Reported measurements

According to lab measurements, Ni (chemical diffusion, 0-1.5 at% W, for W, 1423 to 1563 K) has an activation energy of diffusion of 321.8 kJ/mol. According to lab measurements, Ag0.725Cd0.275 (for Cd, 773 to 1173 K) has an activation energy of diffusion of 150.5 kJ/mol. In the laboratory, Pd0.5Ag0.5 (dilute hydrogen, for H, 533 to 913 K) shows an activation energy of diffusion of 33.5 kJ/mol. In the laboratory, Ti0.832Cr0.168 (for Cr, 1173 to 1473 K) shows an activation energy of diffusion of 186.3 kJ/mol. In the laboratory, Fe (for S, 1223 to 1523 K) shows an activation energy of diffusion of 221.9 kJ/mol. According to lab measurements, Ni (vacancy mechanism, for Cu) has an activation energy of diffusion of 258 kJ/mol. According to lab measurements, Ca5(PO4)3F (fluorapatite, hydrothermal, 100 MPa H2O, for O, in the basal plane, 1073 to 1373 K) has an activation energy of diffusion of 125.5 kJ/mol. In the laboratory, Al2O3 (polycrystal, tritium, for H, 1473 to 1723 K) shows an activation energy of diffusion of 201 kJ/mol. In the laboratory, Fe (Fm-3m, γ, approximate value, for Ni) shows an activation energy of diffusion of 283 kJ/mol. In the laboratory, Pr (β, for La, 1073 to 1173 K) shows an activation energy of diffusion of 108 kJ/mol. According to lab measurements, Mg (for He, 673 to 848 K) has an activation energy of diffusion of 150.7 kJ/mol. According to lab measurements, Au (dilute, for Al) has an activation energy of diffusion of 144 kJ/mol.